{"formula": "Al2O3 (at 12000 nm, sapphire)", "source": "experimental", "reflectance [%]": 83}
{"formula": "Os (at 546 nm, native osmium, hexagonal, R1, in air, natural mineral, may contain Ir and Ru)", "source": "experimental", "reflectance [%]": 61.9}